Reported measurements

Cs2AgBiBr6 (double perovskite (elpasolite), indirect, approximate) | measured | band gap 2.1 eV
ZnO (P63mc, wurtzite, direct, low temperature) | measured | band gap 3.44 eV
Ga2Te3 (sphalerite type) | measured | band gap 1.1 eV
CuInSe2 (chalcopyrite, direct) | measured | band gap 1.05 eV